Laboratory data

## Ni3Mn (ordered fcc, atomically ordered by slow cooling or annealing at 400-450 C)
Measured results
magnetic order: ferromagnetic

## CoSO4 (β)
Measured results
magnetic order: antiferromagnetic

## CeP (type 1 ordering)
Measured results
magnetic order: antiferromagnetic

## MnPt
Measured results
magnetic order: antiferromagnetic

## Pr0.6Sr0.4MnO3
Measured results
magnetic order: ferromagnetic

## ErCu3Mn4O12 (Im-3, A-site-ordered perovskite)
Measured results
magnetic order: ferrimagnetic

## ErAl2
Measured results
magnetic order: ferromagnetic

## TmAl (weak field, metamagnetic, non-collinear)
Measured results
magnetic order: antiferromagnetic